Laboratory data

Task: give the experimental result for ZnSe ((111) face).
Answer: hardness 1.1 GPa

Task: give the experimental result for BaFe12O19 (M-type hexaferrite).
Answer: hardness 5.9 GPa

Q: What hardness has been measured for HfC (Fm-3m, NaCl type, indentation)?
A: 28.3 GPa.

Q: What hardness has been measured for InAs ((111) face)?
A: 2.63 GPa.

Q: What hardness has been measured for Ti3SiC2?
A: 4.5 GPa.

Q: What hardness has been measured for MgAl2O4 (Fd-3m, spinel)?
A: 13.1 GPa.

Task: give the experimental result for Mo2C (hexagonal, 298 K).
Answer: hardness 17.6 GPa

Task: give the experimental result for V4C3 (face-centred cubic, 298 K).
Answer: hardness 27.4 GPa

Q: What hardness has been measured for (Al0.7Cr0.3)2O3 (film, PVD coating on cemented carbide, as-deposited, coating-only value)?
A: 24 GPa.